Values from experiment

## AlSb (at 4000 nm, 300 K)
Measured results
refractive index: 3.182

## SiC (at 4000 nm)
Measured results
refractive index: 2.492

## KAlSi3O8 (at 589 nm, feldspar, least principal value)
Measured results
refractive index: 1.518

## SiO2 (amorphous, at 643.9 nm, vitreous)
Measured results
refractive index: 1.4567

## HgS (at 620 nm, in the basal plane, 298 K)
Measured results
refractive index: 2.9028

## Sb2O3 (powder, pigment average, visible)
Measured results
refractive index: 2.09

## Fe3(PO4)2(H2O)8 (at 589 nm, vivianite)
Measured results
refractive index: 1.6

## Ge (film, at 2000 nm, 298 K)
Measured results
refractive index: 4.35